Measured properties

- Nb5Mo25Re25Ru35Rh10 (P63/mmc, hcp): superconducting temperature (measured) 6.5 K
- Tl2Ba2CaCu2O8 (oxygen-deficient): superconducting temperature (measured) 100 K